Reported measurements

TiO2 (I41/amd, polycrystal, anatase, indirect allowed Tauc plot, undoped hollow fibres calcined at 450 C, diffuse reflectance Tauc plot, 298 K) by measurement -> optical gap 3.0 eV
HfS3 (ZrSe3 type, diffuse reflectance spectroscopy) by measurement -> optical gap 1.9 eV